- Fe0.785V0.215 (polycrystal, 20.0 wt% V, for V, 1233 to 1466 K): activation energy of diffusion (lab-measured) 255 kJ/mol
- Co0.486Ga0.514 (polycrystal, for Co): activation energy of diffusion (lab-measured) 311.6 kJ/mol
- TiO2 (in air, for Ti, along a): activation energy of diffusion (lab-measured) 202.8 kJ/mol
- Fe0.65Mn0.35 (γ, chemical interdiffusion coefficient, for Mn, 1283 to 1523 K): activation energy of diffusion (lab-measured) 298.9 kJ/mol